- Pb6As2O7Cl4 (at 589 nm, ecdemite, along c): refractive index (measured) 2.25
- PbS (Fm-3m, rock-salt, 300 K): refractive index (measured) 4.1
- Al2O3 (R-3c, at 589.3 nm, corundum, in the basal plane, 293 K): refractive index (measured) 1.768
- MgF2 (at 500 nm, in the basal plane, 298 K): refractive index (measured) 1.38
- CdTe (at 903 nm, cubic, 298 K): refractive index (measured) 2.91
- ZnO (at 633 nm, uniaxial crystal, along c): refractive index (measured) 2.007
- ZrSiO4 (at 589 nm, zircon (high), least principal value): refractive index (measured) 1.928
- SiO2 (at 589 nm, tridymite, anisotropic crystal): refractive index (measured) 1.47
- K1.65(NH4)0.35SO4 (Pnma, at 589 nm, taylorite, approximate composition, middle principal value): refractive index (measured) 1.5037
- TiO2 (P42/mnm, at 589 nm, rutile, in the basal plane): refractive index (measured) 2.609
- BaF2 (rounded value): refractive index (measured) 1.5
- NaAlAsO4F (C2/c, at 589 nm, durangite, middle principal value): refractive index (measured) 1.673
- TeO2 (along c): refractive index (measured) 2.41
- SiO2 (amorphous, at 578 nm, vitreous silica, type III silica, 1101 K): refractive index (measured) 1.469
- LiNbO3 (at 633 nm, Li2O out-diffused waveguide sample, along c): refractive index (measured) 2.214
- CaF2 (at 1529.5 nm, 293 K): refractive index (measured) 1.4262
- Pb (at 800 nm): refractive index (measured) 1.51
- NH4NH2SO3 (at 589 nm, greatest principal value): refractive index (measured) 1.538
- NH4H2AsO4 (I-42d, at 656 nm, tetragonal, in the basal plane): refractive index (measured) 1.5721
- Ca(UO2)2(PO4)2(H2O)11 (I4/mmm, at 589 nm, autunite, water content 10-12 H2O, in the basal plane): refractive index (measured) 1.577
- CaMnSiO4 (Pnma, at 589 nm, glaucochroite, olivine type, synthetic, least principal value): refractive index (measured) 1.685
- Ta2O5 (film, at 400 nm, ion-assisted, 200 eV O2+, maximum versus current density): refractive index (measured) 2.19
- ZnTe (infrared, typical value in transparent range): refractive index (measured) 2.7
- Pb5(VO4)3Cl (at 691 nm, vanadinite, in the basal plane): refractive index (measured) 2.37